Experiments find that (K0.44Na0.52Li0.04)(Nb0.86Ta0.10Sb0.04)O3 (ceramic, tetragonal perovskite, textured) has a piezoelectric coefficient d33 of 416 pC/N.
Experiments find that BaTiO3 (ceramic, bulk, 300 K) has a piezoelectric coefficient d33 of 190 pC/N.
Experiments find that Pb0.6Ba0.4Nb2O6 (ceramic, poled, low signal, 298 K) has a piezoelectric coefficient d33 of 220 pC/N.
Experiments find that Bi0.475Na0.475Ba0.05TiO3 (poled along <001>, along [001]) has a piezoelectric coefficient d33 of 280 pC/N.
Experiments find that Ba0.95Ca0.05TiO3 (ceramic, composition converted from mass percent) has a piezoelectric coefficient d33 of 135 pC/N.
Experiments find that Bi0.648Pb0.352Fe0.648Zr0.053Ti0.299O3 (ceramic, perovskite, poled, rhombohedral and tetragonal phases coexist) has a piezoelectric coefficient d33 of 64 pC/N.
Experiment gives BaTiO3 (tetragonal, poled multidomain, 90° domain size 15 um, along [111], 298 K) a piezoelectric coefficient d33 of 274 pC/N.
Experiments find that Na0.5K0.5NbO3 (ceramic, poled ceramic) has a piezoelectric coefficient d33 of 160 pC/N.
Experiments find that Bi0.5Na0.5TiO3 (rhombohedral perovskite) has a piezoelectric coefficient d33 of 73 pC/N.
Experiment gives Bi0.456La0.114Pb0.43Ga0.0285Fe0.5415Ti0.43O3 (ceramic, perovskite, poled, morphotropic phase boundary composition, 298 K) a piezoelectric coefficient d33 of 295 pC/N.
Experiment gives K0.49Na0.49Li0.02NbO3 (ceramic, perovskite, textured, F001 98%) a piezoelectric coefficient d33 of 192 pC/N.
Experiment gives Na0.5K0.5NbO3 (ceramic, approximate value, composition near morphotropic phase boundary) a piezoelectric coefficient d33 of 80 pC/N.
Experiment gives (Na0.475K0.475Li0.05NbO3)0.98(Bi0.48Na0.48Ba0.04TiO3)0.02 a piezoelectric coefficient d33 of 328 pC/N.
Experiment gives (K0.45Na0.55Nb0.96Sb0.04O3)0.965(Bi0.5Na0.5HfO3)0.035 (ceramic, R-T phase coexistence, 298 K) a piezoelectric coefficient d33 of 419 pC/N.
Experiment gives Bi0.78Ba0.22Fe0.68Zn0.05Ti0.27O3 (ceramic, perovskite, poled, air-quenched from 600-650 C, 298 K) a piezoelectric coefficient d33 of 70 pC/N.
Experiment gives CdS a piezoelectric coefficient d33 of 11 pC/N.
Experiments find that K0.47Na0.53NbO3 ([001]C-poled, high-field strain slope) has a piezoelectric coefficient d33 of 401 pC/N.
Experiment gives BaTiO3 (ceramic, BaTiO3-based transducer ceramic, poled) a piezoelectric coefficient d33 of 190 pC/N.
Experiment gives Bi2WO6 (approximate value) a piezoelectric coefficient d33 of 40 pC/N.
Experiment gives PbZn0.3067Nb0.6133Ti0.08O3 (perovskite, poled along pseudocubic [001], along [001]) a piezoelectric coefficient d33 of 2500 pC/N.
Experiment gives PbZn0.3067Nb0.6133Ti0.08O3 (perovskite, poled along pseudocubic [111], along [111]) a piezoelectric coefficient d33 of 84 pC/N.
Experiments find that Bi0.465Na0.395K0.07Ba0.07TiO3 has a piezoelectric coefficient d33 of 170 pC/N.
Experiment gives BaTiO3 (ceramic, commercial poled ceramic, 298 K) a piezoelectric coefficient d33 of 160 pC/N.
Experiment gives Na0.5K0.5NbO3 (ceramic) a piezoelectric coefficient d33 of 148 pC/N.
Experiments find that Bi0.6Pb0.4Fe0.6Ti0.4O3 (ceramic) has a piezoelectric coefficient d33 of 49 pC/N.